Measured properties

RbCl (Fm-3m, NaCl type) was studied experimentally, and its Vickers hardness equals 9 kgf/mm².